compound & method & refractive index \\
\hline
SrSO4 (at 589 nm, celestite, average for natural mineral, middle principal value) & experiment & 1.623 \\
Ca2SiO4 (at 589 nm, α, greatest principal value) & experiment & 1.737 \\